Values from experiment

- ErFe10V2 (I4/mmm, ThMn12 type, 293 K): saturation moment per atom (measured) 0.81 μB